In the laboratory, ThSiO4 (P21/c, huttonite) shows a density of 7200 kg/m³.